Measurements on BaMgF4 (isothermal, 293 K) yield a piezoelectric coefficient d12 of 2.5 pC/N.

Measurements on SiO2 (quartz, X cut, length along Y, length longitudinal) yield a piezoelectric coefficient d12 of 2.25 pC/N.